Experiments find that Cr1.8Al0.2O3 has a Néel temperature of 275 K. Experiments find that Tb2O2Bi (polycrystal) has a Néel temperature of 11 K. Experiments find that Pb2Sr2Tb0.5Ca0.5Cu3O8 (Tb ordering) has a Néel temperature of 4 K. Experiment gives PrBa2Cu3O6.97 (Pr sublattice ordering) a Néel temperature of 17 K.